LiTaO3 (at 1152.3 nm, r33, clamped, 298 K) by measurement -> Pockels coefficient 26.7 pm/V
NH4H2PO4 (at 630 nm, r63, unclamped) by measurement -> Pockels coefficient 8.5 pm/V
BaTiO3 (at 546 nm, tetragonal, r51 (= r42)) by measurement -> Pockels coefficient 1640 pm/V
LiNbO3 (r33, approximate) by measurement -> Pockels coefficient 31 pm/V
LiNbO3 (at 633 nm, r222 (r22), clamped, absolute value, congruent doped with 1.7 mol% In, 298 K) by measurement -> Pockels coefficient 4.4 pm/V
LiNbO3 (at 632.8 nm, r33, unclamped, congruent, 10 mol% MgO doped) by measurement -> Pockels coefficient 36 pm/V
CdS (P63mc, greenockite, r33) by measurement -> Pockels coefficient 2.9 pm/V
GaP (at 633 nm, r41) by measurement -> Pockels coefficient -1 pm/V
LiNbO3 (at 633 nm, r222 (r22), unclamped, absolute value, congruent, 298 K) by measurement -> Pockels coefficient 6.6 pm/V
LiTaO3 (at 3390 nm, r22, clamped) by measurement -> Pockels coefficient 0.3 pm/V
KH2PO4 (at 633 nm, r41, low frequency (audio or lower)) by measurement -> Pockels coefficient 8 pm/V
GaP (r41, clamped) by measurement -> Pockels coefficient -0.97 pm/V
LiNbO3 (r51, congruent composition) by measurement -> Pockels coefficient 28 pm/V
LiNbO3 (at 633 nm, r33, bulk, approximate) by measurement -> Pockels coefficient 31 pm/V
KH2PO4 (at 550 nm, r63, 300 K) by measurement -> Pockels coefficient 10.6 pm/V
NaNH4SO4(H2O)2 (at 632.8 nm, lecontite, phase I, r52, 296 K) by measurement -> Pockels coefficient 0.11 pm/V